Values from experiment

Experiment gives KNCO (F5_2) a unit cell of a = 6.08 Å, c = 7.04 Å. Experiment gives Fe(OH)(SO4)(H2O)2 (parabutlerite) a unit cell of a = 7.38 Å, b = 20.13 Å, c = 7.22 Å. Experiments find that TiAl3 (I4/mmm, D0_22) has a unit cell of c = 8.61 Å. Experiments find that Nb3Ir (Pm-3n, Cr3Si type (A15)) has a unit cell of a = 5.14 Å. Experiments find that (V0.962Cr0.038)2O3 (R-3c, powder, rhombohedral) has a unit cell of a = 5 Å, c = 13.91 Å. Experiments find that Pb5S2I6 (monoclinic) has a unit cell of c = 14.48 Å. Experiment gives CoK(PO3)3 (R3) a unit cell of a = 10.21 Å, c = 6.98 Å. Experiments find that Zr185Sc26Y4O415 (t' (tetragonal), face-centred pseudo-cubic cell) has a unit cell of a = 5.09 Å, c = 5.13 Å. Experiment gives Pb(Zr0.49Ti0.51)0.94Mn0.021Sb0.016Dy0.008W0.014O3 (P4mm, ceramic, tetragonal perovskite, 298 K) a unit cell of a = 4.04 Å, c = 4.13 Å. Experiment gives ZrAl3 (Pm-3m, L1_2) a unit cell of a = 4.07 Å. Experiment gives Li2ZnGe (F-43m, cubic, 298 K) a unit cell of a = 6.12 Å. Experiment gives Ag0.74Mg0.26 (Fm-3m, fcc (cF4)) a unit cell of a = 4.12 Å.